Laboratory data

By experiment, one obtains for ZnGa2Se4 (defect chalcopyrite or defect stannite, 298 K) a density of 5.1 g/cm³.
By experiment, one obtains for Nd2Pb4Se7 (cubic, experimental) a density of 7.9 g/cm³.
By experiment, one obtains for MnSO4(H2O)4 (P21/c, ilesite, synthetic, measured specific gravity) a density of 2.2 g/cm³.
By experiment, one obtains for Mg3ClB7O13 (boracite, orthorhombic, printed as specific gravity) a density of 3 g/cm³.
Measurements on CaFe3Si2O8(OH) (ilvaite) yield a density of 4.1 g/cm³.
By experiment, one obtains for Eu (printed as specific gravity) a density of 5.3 g/cm³.
Measurements on BaB8O13 (orthorhombic) yield a density of 2.9 g/cm³.
Measurements on CaTiSiO5 (sphene, from specific gravity) yield a density of 3.5 g/cm³.
Measurements on Y3Al5O12 (YAG) yield a density of 4.5 g/cm³.
By experiment, one obtains for CaSO4(H2O)2 (gypsum, massive (alabaster)) a density of 2.3 g/cm³.
By experiment, one obtains for Pd (rounded value, 298 K) a density of 12 g/cm³.
By experiment, one obtains for SiO2 (amorphous, before irradiation, 298 K) a density of 2.2 g/cm³.